Experimental results

compound & method & Poisson's ratio \\
\hline
SiO2 (amorphous, synthetic fused silica) & experiment & 0.16 \\
Au (annealed) & experiment & 0.44 \\
BAs (F-43m, (100) face, zincblende, along [100]) & experiment & 0.22 \\
Cu (oxygen-free copper, 293 K) & experiment & 0.34 \\
CeIrIn5 (tetragonal, nu_aa, stress and strain in plane, derived from measured stiffnesses, along a, 295 K) & experiment & 0.16 \\
K (bcc) & experiment & 0.35 \\
K (Im-3m, bcc) & experiment & 0.35 \\
Hf (298 K) & experiment & 0.29 \\
PuO2 (Fm-3m, ceramic, fluorite, corrected to full density, 300 K) & experiment & 0.32 \\
Co (hcp) & experiment & 0.32 \\
Cr2O3 (R-3c, α-Al2O3 type (trigonal), Hill average, 293 K) & experiment & 0.28 \\
Gd2SrAl2O7 & experiment & 0.24 \\